[measured] W: cohesive energy = 840 kJ/mol
[measured] Ga (enthalpy of atomization from standard state, 298 K): cohesive energy = 277 kJ/mol
[measured] Ru (standard enthalpy of atomization): cohesive energy = 652 kJ/mol
[measured] Nb (standard enthalpy of atomization): cohesive energy = 726 kJ/mol